Reported measurements

Task: give the experimental result for Ge (photoexcited holes under room-temperature background radiation, Cu-doped, donors 1.7e13, acceptors 2.2e15 cm-3, Hall, 4 K).
Answer: hole mobility 17.8 m²/(V s)